TiAg (P4/mmm, L1_0) | measured | unit cell a = 4.1 Å, c = 4.07 Å
Li (Im-3m, bcc, equilibrium value at absolute zero) | measured | unit cell a = 3.46 Å
Cd(VO)2(PO4)2 (β) | measured | unit cell a = 11.571 Å, b = 15.88 Å, c = 7.138 Å
MnSn(SO4)3 (rhombohedral, hexagonal setting) | measured | unit cell a = 8.274 Å, c = 23.197 Å
Rh5B4 (hexagonal) | measured | unit cell a = 3.306 Å, c = 20.394 Å
FeWO4 (ferberite) | measured | unit cell a = 4.739 Å, b = 5.709 Å, c = 4.964 Å
CrO2 (tetragonal) | measured | unit cell a = 4.41 Å, c = 2.91 Å
Ni3S2 (β, face-centred cubic, nonstoichiometric Ni3±xS2 high-temperature phase, 913 K) | measured | unit cell a = 5.216 Å
ErPdP (NiTiSi type) | measured | unit cell a = 6.826 Å, b = 3.965 Å, c = 7.689 Å
BaIrO3 (I4/mcm, powder, 3C perovskite, high-pressure phase synthesised at 25 GPa, retained at ambient pressure) | measured | unit cell a = 5.704 Å, c = 8.092 Å
PNb9O25 (I-4) | measured | unit cell a = 15.6 Å, c = 3.828 Å
Rb4SnS4(H2O)4 (triclinic) | measured | unit cell a = 7.891 Å, b = 8.023 Å, c = 12.671 Å